{"formula": "V2O5", "source": "experimental", "melting point [°C]": 672}
{"formula": "InAs (cubic)", "source": "experimental", "melting point [°C]": 942}
{"formula": "As (grey, above the listed boiling point of 633 C, so under pressure)", "source": "experimental", "melting point [°C]": 817}
{"formula": "Ir", "source": "experimental", "melting point [°C]": 2450}